Task: give the experimental result for NaBH4 (at 589 nm, cubic).
Answer: refractive index 1.542